Measured properties

Experiment gives BaTiO3 (at 1058 nm, d15, 298 K) a second-harmonic coefficient of 13.6 pm/V.
Experiments find that AgGaSe2 (d36) has a second-harmonic coefficient of 33 pm/V.
Experiment gives LiNbO3 (at 1058 nm, d22, stoichiometric melt, Li/Nb = 1.000) a second-harmonic coefficient of 2.46 pm/V.
Experiment gives KNbO3 (at 1064 nm, d32, relative measurement) a second-harmonic coefficient of 12.4 pm/V.
Experiment gives KTiOAsO4 (at 1064 nm, d33) a second-harmonic coefficient of 16.2 pm/V.
Experiments find that GaAs (at 1064 nm, d132) has a second-harmonic coefficient of 170 pm/V.
Experiment gives NH4H2PO4 (at 1150 nm, d36) a second-harmonic coefficient of 0.41 pm/V.
Experiments find that LiB3O5 (at 1064.2 nm, d31, magnitude; sign opposite to d32) has a second-harmonic coefficient of 0.67 pm/V.
Experiments find that K0.8Na0.2Ba2Nb5O15 (at 1064 nm, tetragonal, d31) has a second-harmonic coefficient of 13.6 pm/V.
Experiments find that KH2PO4 (d36 (printed as d63), approximate) has a second-harmonic coefficient of 0.5 pm/V.
Experiments find that KNbO3 (orthorhombic, d33) has a second-harmonic coefficient of 23.4 pm/V.
Experiments find that ZnSe (at 1058 nm, d36) has a second-harmonic coefficient of 26.6 pm/V.
Experiment gives LiNbO3 (R3c, d16) a second-harmonic coefficient of -2.1 pm/V.
Experiments find that CsH2AsO4 (at 1060 nm, d36) has a second-harmonic coefficient of 0.395 pm/V.
Experiments find that KNbO3 (at 852 nm, d31) has a second-harmonic coefficient of 11 pm/V.
Experiment gives LiInS2 (at 2300 nm, d32) a second-harmonic coefficient of 5.7 pm/V.
Experiment gives KNbO3 (orthorhombic, d31) a second-harmonic coefficient of -11.9 pm/V.
Experiments find that LiNbO3 (d33, magnitude only, 5% MgO-doped) has a second-harmonic coefficient of 25 pm/V.
Experiments find that SiC (at 1064 nm, hexagonal, d15) has a second-harmonic coefficient of 8 pm/V.
Experiments find that KTiOAsO4 (mm2, d24, fundamental 1064 nm where available) has a second-harmonic coefficient of 3.6 pm/V.
Experiments find that GaP (at 3390 nm, d14) has a second-harmonic coefficient of 35 pm/V.
Experiments find that LiNbO3 (at 1064 nm, d31) has a second-harmonic coefficient of 4.6 pm/V.
Experiments find that K3Li2Nb5O15 (at 1064.2 nm, d31) has a second-harmonic coefficient of 7 pm/V.
Experiments find that ZnS (d36) has a second-harmonic coefficient of 13 pm/V.
Experiments find that HgS (at 10600 nm, cinnabar, d11) has a second-harmonic coefficient of 50.2 pm/V.
Experiment gives LiB3O5 (d31, magnitude, sign undetermined) a second-harmonic coefficient of 0.67 pm/V.
Experiments find that Se (at 10600 nm, d11, approximate) has a second-harmonic coefficient of 100 pm/V.
Experiment gives ZnGeP2 (I-42d, chalcopyrite, d14) a second-harmonic coefficient of 74 pm/V.
Experiments find that KH2PO4 (at 1064 nm, d36) has a second-harmonic coefficient of 0.41 pm/V.
Experiments find that KH2AsO4 (at 1058.2 nm, tetragonal, d14) has a second-harmonic coefficient of 0.55 pm/V.
Experiments find that BaB2O4 (at 1064 nm, d16) has a second-harmonic coefficient of 2.2 pm/V.
Experiments find that AgGaS2 (at 10600 nm, d36, measured relative to GaAs d36) has a second-harmonic coefficient of 12.5 pm/V.